- Ba2FeMoO6 (polycrystal, cubic double perovskite, against metallic iron; mis-site Fe on Mo site, annealed 1300 C, for Fe, 10 K): isomer shift (experimental) 0.63 mm/s
- SnS (against BaSnO3 at room temperature, sample at liquid nitrogen temperature, for Sn): isomer shift (experimental) 3.3 mm/s
- Ni21Sb2B6 (relative to SnO2 (Sn-121) source, for Sb, 80 K): isomer shift (experimental) -7 mm/s
- Fe2I2(NO)4 (relative to sodium nitroprusside, for Fe, 80 K): isomer shift (experimental) 0.6 mm/s
- Ba7CuFe6F34 (relative to metallic iron, site 2 (4i), for Fe, 4.2 K): isomer shift (experimental) 0.55 mm/s
- Zr2Fe (Fd-3m, NiTi2 type, relative to α-Fe, for Fe, 298 K): isomer shift (experimental) -0.15 mm/s
- Ru(NH3)4(SO2)Cl2 (relative to Ru metal at 4.2 K, for Ru, 4.2 K): isomer shift (experimental) -0.5 mm/s
- Ti0.5Fe2.5O4 (Fd-3m, spinel, relative to iron metal; B site Fe2.5+, for Fe, 298 K): isomer shift (experimental) 0.67 mm/s
- Ba0.5Dy0.5CoO3 (orthorhombic, low-energy line, 57Co-doped sample as source, against 310 stainless steel, for Fe, 472 K): isomer shift (experimental) -0.06 mm/s
- ICl (against ZnTe source, for I): isomer shift (experimental) 1.7 mm/s
- Fe3(PO4)O3 (Fe(III)a site, relative to α-iron, for Fe, 60 K): isomer shift (experimental) 0.32 mm/s
- FeTiO3 (R-3, polycrystal, ilmenite, relative to alpha-Fe at room temperature, for Fe, 5 K): isomer shift (experimental) 1.2 mm/s